Measured properties

formula, source, formation enthalpy [kcal/mol]
"Na2B4O7 (crystalline, 298 K)", experimental, -777.7
NiSO4(H2O)7 (morenosite), experimental, -711.3
"Mn2SiO4 (tephroite, 298 K)", experimental, -413.3
AgO (298 K), experimental, -3
PrCl3(H2O) (298 K), experimental, -330.8
"SrF2 (Fm-3m, CaF2 type, 298 K)", experimental, -290.9
NiBr2 (298 K), experimental, -54.2
NaHSO4(H2O) (298 K), experimental, -339.2